formula	electron mobility (experimental) [cm²/(V s)]
ZnO (9.3e+16 carriers per cm³, hexagonal, hydrothermal, n-type, along c, Hall)	167
CdO (film, film on glass, poor crystal quality)	27
TiO2 (P42/mnm, rutile, about, nonstoichiometric TiO2-x, drift, 1350 to 1500 K)	0.1
Al (Hall, 298 K)	12
InAs (1.7e+15 carriers per cm³, n-type)	35000
CdTe (n-type, annealed in molten Zn or Cd, Hall, 303 K)	600
SnO2 (film, doped with 1.0 mole % Sb, spray hydrolysis at 650 C, Hall)	30
SiC (4H, n-type, approximate)	1000